Values from experiment

Task: give the experimental result for CdS.
Answer: cohesive energy 128 kcal/mol

Q: What cohesive energy has been measured for Pu (enthalpy of atomisation at 298 K, 298 K)?
A: 82 kcal/mol.

Q: What cohesive energy has been measured for K (heat of sublimation)?
A: 23 kcal/mol.

Task: give the experimental result for Pt (heat of atomization at 25 C, 298 K).
Answer: cohesive energy 135 kcal/mol

Q: What cohesive energy has been measured for W (heat of sublimation)?
A: 203 kcal/mol.

Q: What cohesive energy has been measured for W (heat of sublimation at melting point)?
A: 205 kcal/mol.

Task: give the experimental result for Sr (heat of sublimation, 0 K).
Answer: cohesive energy 39 kcal/mol

Task: give the experimental result for Zr (heat of atomisation).
Answer: cohesive energy 146 kcal/mol

Q: What cohesive energy has been measured for Na (enthalpy of atomisation at 298 K, 298 K)?
A: 26 kcal/mol.

Task: give the experimental result for U (orthorhombic C, atomization enthalpy at 298 K, 298 K).
Answer: cohesive energy 125 kcal/mol

Q: What cohesive energy has been measured for Li (heat of sublimation at 25 C, 298 K)?
A: 39 kcal/mol.

Task: give the experimental result for Na (at 0 K).
Answer: cohesive energy 26 kcal/mol

Task: give the experimental result for C (enthalpy of formation of gaseous atoms).
Answer: cohesive energy 171 kcal/mol

Q: What cohesive energy has been measured for Na (atomization energy of the metal)?
A: 26 kcal/mol.

Task: give the experimental result for Au (heat of atomization at 298 K, 298 K).
Answer: cohesive energy 87 kcal/mol

Q: What cohesive energy has been measured for Sn (sublimation enthalpy at 298 K, 298 K)?
A: 72 kcal/mol.

Task: give the experimental result for CdTe (atomization energy per formula unit).
Answer: cohesive energy 95 kcal/mol

Q: What cohesive energy has been measured for NaCl?
A: 153 kcal/mol.

Task: give the experimental result for Os (enthalpy of atomisation at 298 K, 298 K).
Answer: cohesive energy 189 kcal/mol

Q: What cohesive energy has been measured for Ni (fcc, sublimation enthalpy to monatomic gas, 298.15 K)?
A: 103 kcal/mol.

Q: What cohesive energy has been measured for C (graphite, enthalpy of atomisation at 0 K, 0 K)?
A: 170 kcal/mol.

Q: What cohesive energy has been measured for Sr (heat of atomization, 300 K)?
A: 39 kcal/mol.

Q: What cohesive energy has been measured for Rh?
A: 132 kcal/mol.

Q: What cohesive energy has been measured for Co (enthalpy of atomisation at 298 K, not 0 K, 298 K)?
A: 105 kcal/mol.